Measured properties

- SiO2 (at 589 nm, tridymite): refractive index (experimental) 1.5
- GaAs: refractive index (experimental) 3.3
- SiC (P63mc, at 691 nm, 6H, along c): refractive index (experimental) 2.7
- Li4SiO4 (at 589 nm, middle principal value): refractive index (experimental) 1.6